Experimental results

- Co91Nb6Zr3 (amorphous, film): resistivity (measured) 125 μΩ cm
- Ta (300 K): resistivity (measured) 13.48 μΩ cm
- NdFeAsO (300 K): resistivity (measured) 3300 μΩ cm
- Fe0.011Ni0.989 (1 wt% Fe, 400 K): resistivity (measured) 12.8 μΩ cm
- PtSi (film, 60 nm thick film, approximate value): resistivity (measured) 34 μΩ cm
- Cu0.989Ni0.011 (300 K): resistivity (measured) 2.91 μΩ cm
- Zn (ideal, residual resistivity subtracted, 250 K): resistivity (measured) 4.93 μΩ cm
- Sc (hexagonal close packed, 293 K): resistivity (measured) 61 μΩ cm
- In (high purity, 298 K): resistivity (measured) 8.75 μΩ cm
- Bi (along a, 298 K): resistivity (measured) 109 μΩ cm
- Ni (printed as conductivity): resistivity (measured) 7.25 μΩ cm
- Nb (Im-3m, bcc, 1073 K): resistivity (measured) 45.2 μΩ cm
- Al (293 K): resistivity (measured) 2.74 μΩ cm
- Al (DC conductivity): resistivity (measured) 2.86 μΩ cm
- Fe0.512Ni0.488 (303 K): resistivity (measured) 41.9 μΩ cm
- Ho0.44Au0.56 (amorphous, 297 K): resistivity (measured) 93 μΩ cm
- Mo2C (β, hexagonal L'3): resistivity (measured) 71 μΩ cm
- Cu0.9726Sn0.0274 (polycrystal, 5 wt% Sn): resistivity (measured) 9.6 μΩ cm
- Pa (α, value at 300 K minus value at 4 K, 300 K): resistivity (measured) 18 μΩ cm
- Na0.33V2O5 (β, metallic state above metal-insulator transition near 130 K, along b, 298 K): resistivity (measured) 6000 μΩ cm
- Nd (residual resistivity subtracted, 200 K): resistivity (measured) 46 μΩ cm
- Cu (printed as conductivity, 293 K): resistivity (measured) 1.72 μΩ cm
- Mn (printed as conductivity, 298 K): resistivity (measured) 147 μΩ cm
- NiSi (film, approximate, thin film): resistivity (measured) 15 μΩ cm
- Th (α, value at 4 K subtracted, 300 K): resistivity (measured) 14 μΩ cm
- WSi2 (293 K): resistivity (measured) 12.5 μΩ cm
- Mo (1600 K): resistivity (measured) 41.2 μΩ cm
- Cd0.978Li0.022 (printed value is electrical conductivity, 423 K): resistivity (measured) 12.1 μΩ cm
- K (conductivity, 323 K): resistivity (measured) 8.62 μΩ cm
- Au0.684Pd0.316 (80 wt% Au, 350 K): resistivity (measured) 13.45 μΩ cm
- Ti (298 K): resistivity (measured) 44.9 μΩ cm
- Li0.28Cd0.72 (printed value is electrical conductivity, 573 K): resistivity (measured) 21.5 μΩ cm